The band gap is 2.3 eV for GeFe2O4, 3.5 eV for CuYO2, 3.46 eV for CaBi2Nb2O9 and 5.6 eV for Y2O3.